Laboratory data

Measurements on NaBr (300 K) yield a zone-centre LO phonon of 26 meV.
By experiment, one obtains for ZnO a zone-centre LO phonon of 72 meV.
By experiment, one obtains for ZnS (cubic) a zone-centre LO phonon of 43 meV.
By experiment, one obtains for GaAs a zone-centre LO phonon of 37 meV.
Measurements on Ga0.79Al0.21As (GaAs-like mode, 300 K) yield a zone-centre LO phonon of 36 meV.
Measurements on GaP (298 K) yield a zone-centre LO phonon of 51 meV.
By experiment, one obtains for CdS (wurtzite, 4 K) a zone-centre LO phonon of 38 meV.
By experiment, one obtains for GaAs (F-43m, zincblende) a zone-centre LO phonon of 36 meV.